Reported measurements

Q: What unit cell has been measured for W3Si (Pm-3n, A15)?
A: a = 4.91 Å.

Q: What unit cell has been measured for CaCr0.5Os0.5O3 (orthorhombic perovskite)?
A: a = 5.38 Å, b = 7.66 Å, c = 5.47 Å.

Task: give the experimental result for EuB5O9 (I41/acd, α).
Answer: unit cell a = 8.256 Å, c = 33.663 Å

Q: What unit cell has been measured for AsI3 (R-3, rhombohedral)?
A: a = 7.248 Å, c = 21.548 Å.

Q: What unit cell has been measured for LuGaCoO4 (R-3m, (1,1)-type)?
A: c = 25.19 Å.

Task: give the experimental result for Pr2O3 (P-3m1, A-type hexagonal, along a).
Answer: unit cell a = 3.851 Å

Task: give the experimental result for V0.968O0.032 (Im-3m, bcc, interstitial oxygen at solubility limit).
Answer: unit cell a = 3.049 Å

Q: What unit cell has been measured for Ti8Cr3Ru18B8 (P4/mbm, 298 K)?
A: a = 17.524 Å, c = 2.961 Å.

Q: What unit cell has been measured for AgZn (ζ, Bb, phase below 260 °C)?
A: a = 7.64 Å, c = 2.82 Å.

Task: give the experimental result for ScCu3Se3.
Answer: unit cell a = 3.898 Å, c = 6.267 Å

Q: What unit cell has been measured for Pb13Sb7S23 (meneghinite, subcell; c doubled in a later study)?
A: c = 4.12 Å.

Task: give the experimental result for Li0.8VOCl (powder, orthorhombic cell).
Answer: unit cell a = 4.07 Å, b = 7.68 Å, c = 3.31 Å

Task: give the experimental result for Cu2ZnSnS4 (tetragonal).
Answer: unit cell c = 10.892 Å

Q: What unit cell has been measured for Mg2V2O7 (triclinic)?
A: a = 13.767 Å, b = 5.414 Å, c = 4.912 Å.

Task: give the experimental result for Fe2O3 (maghemite (γ)).
Answer: unit cell a = 8.35 Å

Task: give the experimental result for B (tetragonal, about 190 atoms per cell, 298 K).
Answer: unit cell a = 10.12 Å, c = 14.14 Å